Values from experiment

composition & method & superconducting temperature [K] \\
\hline
HgBa2Ca2Cu3O8 (oxygen content variable, O8-x with x 0 to 0.35) & experiment & 133 \\
Ir1.15Nb0.85 (IrTa type, oP12) & experiment & 4.6 \\
TaC (Fm-3m, rock salt, approximate) & experiment & 9.3 \\
FeSe0.5Te0.5 (film, onset, highest among PLD films on SrTiO3, reduced c) & experiment & 17 \\
(Pb0.5Cu0.5)(Sr0.875Eu0.125)2(Eu0.75Ce0.25)2Cu2O9 (ceramic, 1222, onset, maximum observed, nominal composition, oxygen content approximate) & experiment & 28 \\
Ta3Sn (Pm-3n, A15) & experiment & 5.8 \\
UBe13 (approximate value) & experiment & 0.9 \\
Ti62.5Hf2.5Nb35 (polycrystal, recrystallized 875 C, then cold drawn wire) & experiment & 9 \\
SnMo6S8 & experiment & 14.2 \\
NbN (Fm-3m, NaCl type, 1.3% vacancies) & experiment & 17.3 \\
Cu0.04TaS2 (2H, 4% Cu doping, maximum) & experiment & 4.5 \\
La1.83Sr0.17CuO4 (maximum Tc) & experiment & 38 \\
V3Ge (zero-disorder value) & experiment & 6.5 \\
Zr25Nb60Si15 (amorphous) & experiment & 3.78 \\
Nb3Ge (film, A-15, saturated value after heavy 2 MeV 4He irradiation damage) & experiment & 3.5 \\
La0.75Al0.25 (amorphous, melt-spun glass) & experiment & 3.449 \\